In the laboratory, Sn (100 g load, mechanically polished) shows a Knoop hardness of 7.1 kgf/mm². In the laboratory, Au (ball formed from bonding wire) shows a Knoop hardness of 35 kgf/mm². According to lab measurements, SiO2 (P3221, α-quartz, in the basal plane) has a Knoop hardness of 1000 kgf/mm². According to lab measurements, MgF2 (polycrystal, hot-pressed) has a Knoop hardness of 576 kgf/mm². According to lab measurements, C (diamond, manufactured, semiconducting) has a Knoop hardness of 7000 kgf/mm². In the laboratory, Mg (hcp) shows a Knoop hardness of 48 kgf/mm². In the laboratory, Al2O3 (ceramic, HK0.05 load, >99% pure) shows a Knoop hardness of 2030 kgf/mm². In the laboratory, MgO (polycrystal) shows a Knoop hardness of 640 kgf/mm². In the laboratory, C (diamond, tool diamond, 298 K) shows a Knoop hardness of 7000 kgf/mm². In the laboratory, ThB6 (cubic) shows a Knoop hardness of 2600 kgf/mm². In the laboratory, UN (cubic) shows a Knoop hardness of 500 kgf/mm². According to lab measurements, GdB4 (tetragonal) has a Knoop hardness of 1830 kgf/mm². In the laboratory, VC (Fm-3m, NaCl type, 100 g load) shows a Knoop hardness of 2080 kgf/mm². According to lab measurements, BeO (ceramic, typical sintered ceramic) has a Knoop hardness of 1300 kgf/mm². In the laboratory, CaF2 shows a Knoop hardness of 163 kgf/mm². According to lab measurements, SiC (ceramic, hot pressed, 2 kg load) has a Knoop hardness of 1905 kgf/mm². In the laboratory, Al (Fm-3m, (111) face, fcc, along [11-2]) shows a Knoop hardness of 18 kgf/mm². According to lab measurements, TiB2 (ceramic, parts molded from powder) has a Knoop hardness of 3300 kgf/mm². According to lab measurements, ZrN (30 g load) has a Knoop hardness of 1983 kgf/mm². In the laboratory, CaF2 shows a Knoop hardness of 140 kgf/mm². According to lab measurements, B4C (ceramic, molded abrasive material) has a Knoop hardness of 2250 kgf/mm². According to lab measurements, Al (Fm-3m, (110) face, fcc, along [1-11]) has a Knoop hardness of 17 kgf/mm². In the laboratory, B (CVD fibre on tungsten core) shows a Knoop hardness of 3200 kgf/mm². According to lab measurements, MgO (Fm-3m, (110) face, rocksalt, along [1-11]) has a Knoop hardness of 930 kgf/mm². According to lab measurements, USi (Pnma, FeB type, 100 g load) has a Knoop hardness of 745 kgf/mm². According to lab measurements, WSi2 (I4/mmm, tetragonal, MoSi2 type, 100 g load) has a Knoop hardness of 1090 kgf/mm². In the laboratory, BaB6 (cubic) shows a Knoop hardness of 3000 kgf/mm². According to lab measurements, ZnS (sphalerite, CVD material) has a Knoop hardness of 178 kgf/mm². In the laboratory, UO2 (cubic) shows a Knoop hardness of 700 kgf/mm². According to lab measurements, Cr2O3 (rhombohedral) has a Knoop hardness of 2900 kgf/mm². In the laboratory, B (100 g load) shows a Knoop hardness of 2500 kgf/mm². According to lab measurements, Re (annealed) has a Knoop hardness of 270 kgf/mm².